Values from experiment

[experimental] SrSiO3 (at 589 nm, monoclinic, larger of two listed indices): refractive index = 1.6